| formula | unit cell, experimental |
|---|---|
| (NH4)Fe3(SO4)2(OH)6 (ammoniojarosite, synthetic) | a = 7.329 Å |